Reported measurements

compound, source, unit cell
ThO (face-centred cubic), experimental, a = 5.302 Å